- SnNi3Te5 (incongruent): melting point (experimental) 700 °C
- Cu2CdSnSe4 (incongruent): melting point (experimental) 795 °C
- Si (Fd-3m, diamond cubic): melting point (experimental) 1400 °C
- Mg2Al4Si5O18 (cordierite, incongruent, to mullite and liquid): melting point (experimental) 1460 °C
- TlSbS2: melting point (experimental) 484 °C
- La2O3 (rounded to nearest 100 °C): melting point (experimental) 2300 °C
- As (stable grey form, rhombohedral, under pressure; sublimes at normal pressure): melting point (experimental) 814 °C
- KBr (Fm-3m, NaCl structure): melting point (experimental) 734 °C
- FeCl3 (hexagonal): melting point (experimental) 306 °C
- CsF: melting point (experimental) 715 °C
- SiCl2(NCO)2: melting point (experimental) -80 °C
- GeBi4Te7 (incongruent): melting point (experimental) 564 °C
- CsTaCl6: melting point (experimental) 548 °C
- B4C (ceramic, rhombohedral, technical-grade ceramic, approximate guide value): melting point (experimental) 2450 °C
- H2O2 (solid): melting point (experimental) 2 °C
- Mn2Sb: melting point (experimental) 948 °C
- PrB6 (Pm-3m, cubic, CsCl type): melting point (experimental) 2610 °C
- B: melting point (experimental) 2150 °C
- Co4Al13 (incongruent): melting point (experimental) 1090 °C
- CaAl2O4 (incongruent): melting point (experimental) 1600 °C
- NaNO3: melting point (experimental) 308 °C
- Br2 (solid, melting or triple point, at own vapour pressure): melting point (experimental) -7.3 °C
- K (bcc): melting point (experimental) 63 °C
- HgS (metacinnabar): melting point (experimental) 825 °C